Laboratory data

According to lab measurements, Cu (film, electrodeposited, pyrophosphate bath) has a Young's modulus of 117 GPa. In the laboratory, TaC shows a Young's modulus of 560 GPa. In the laboratory, Si (nanobeam about 255 nm thick, along [110]) shows a Young's modulus of 182 GPa. In the laboratory, Cu (soft (annealed) state) shows a Young's modulus of 130 GPa. In the laboratory, Ta0.99O0.01 (oxygen dissolved in annealed tantalum) shows a Young's modulus of 188 GPa. According to lab measurements, Cu0.67Zn0.24Al0.09 (Cu-25.9Zn-4.0Al by weight) has a Young's modulus of 70 GPa. According to lab measurements, BeO (reference value at or below room temperature) has a Young's modulus of 380 GPa. According to lab measurements, Si3N4 (ceramic, commercial hot-pressed (HP Silicon Nitride), nil porosity, 293 K) has a Young's modulus of 305 GPa. According to lab measurements, Pb0.05Sn0.95Te (Fm-3m, NaCl type, along [110], 298 K) has a Young's modulus of 45.9 GPa. According to lab measurements, Sb (R-3m, α-As type) has a Young's modulus of 54.4 GPa. According to lab measurements, Al2O3 (ceramic, sintered body, density not fully theoretical, 293 K) has a Young's modulus of 343.23 GPa. According to lab measurements, Si3N4 (ceramic, β, 0.4% porosity, sintered with 5 wt% Yb2O3 additive) has a Young's modulus of 317 GPa. According to lab measurements, MgF2 (polycrystal) has a Young's modulus of 114 GPa. According to lab measurements, SiC (ceramic, α (4H reflection used), hot isostatically pressed, polished) has a Young's modulus of 428.76 GPa. In the laboratory, Cu (whisker, along its axis, 298 K) shows a Young's modulus of 192 GPa. In the laboratory, Nb (quasi-isotropic, 298 K) shows a Young's modulus of 103.07 GPa. In the laboratory, Sn (291 K) shows a Young's modulus of 53.9 GPa. According to lab measurements, MgO (along [110], 298 K) has a Young's modulus of 316.4 GPa. According to lab measurements, Ag (wrought) has a Young's modulus of 75.8 GPa. In the laboratory, Al2O3 (ceramic, ceramic of density 3.8 g/cm3, 293 K) shows a Young's modulus of 345 GPa. In the laboratory, TiC (face-centred cubic) shows a Young's modulus of 440 GPa. In the laboratory, In (face-centred tetragonal) shows a Young's modulus of 11 GPa. According to lab measurements, Si (Au-doped, 293 K) has a Young's modulus of 160 GPa. According to lab measurements, W (wire) has a Young's modulus of 420 GPa. In the laboratory, Zr shows a Young's modulus of 97 GPa. In the laboratory, C (film, diamond, PECVD film) shows a Young's modulus of 891 GPa. According to lab measurements, Y2Fe14B (isotropic material, 298 K) has a Young's modulus of 144 GPa. According to lab measurements, Ti3SiC2 (P63/mmc, ceramic, 312 MAX phase, approximate) has a Young's modulus of 320 GPa. According to lab measurements, ZrO2 (1473 K) has a Young's modulus of 152 GPa. In the laboratory, SiC (ceramic, commercial armor ceramic, density 3.22 g/cm3) shows a Young's modulus of 453 GPa. In the laboratory, Al2O3 (298 K) shows a Young's modulus of 414 GPa. In the laboratory, ZrB2 (ceramic, extrapolated to zero porosity, 298 K) shows a Young's modulus of 524 GPa.